Experimental results

- Sn (grey tin (α)): density (measured) 5.8 g/cm³
- Pd3As (I-4, Fe3P type): density (measured) 11 g/cm³
- Zr (Im-3m, β (bcc), high-temperature phase): density (measured) 6.4 g/cm³
- Mn3Al2(SiO4)3 (spessartite garnet, mineral specific gravity): density (measured) 4.2 g/cm³